{"formula": "K0.9Na0.1Mg1.4Fe0.9Al4.4Si10.3O30 (osumilite, octahedral Fe2+, for Fe, 298 K)", "source": "experimental", "quadrupole splitting [mm/s]": 2.4}
{"formula": "YCo12B6 (18g site, 0.5 wt% 57Fe, for Fe, 298 K)", "source": "experimental", "quadrupole splitting [mm/s]": 0.63}
{"formula": "Fe2SiO4 (fayalite, Fe2+ M1 site, in copper slag, for Fe)", "source": "experimental", "quadrupole splitting [mm/s]": 2.7}
{"formula": "ZnFe2O4 (Fd-3m, spinel, paramagnetic, stoichiometric, for Fe)", "source": "experimental", "quadrupole splitting [mm/s]": 0.34}
{"formula": "FePO4(H2O)2 (phosphosiderite, Fe3+, doublet of 59% area, for Fe)", "source": "experimental", "quadrupole splitting [mm/s]": 0.23}
{"formula": "(NH4)Fe3(SO4)2(OH)6 (jarosite, for Fe)", "source": "experimental", "quadrupole splitting [mm/s]": 1.1}
{"formula": "Fe6(OH)12SO4(H2O)8 (sulfate green rust, Fe3+ site, for Fe, 293 K)", "source": "experimental", "quadrupole splitting [mm/s]": 0.5}
{"formula": "Y2Fe14B (8j2 site, for Fe, 298 K)", "source": "experimental", "quadrupole splitting [mm/s]": 0.29}